Experimental results

CaHPO4 (triclinic) | experimental | density 2.92 g/cm³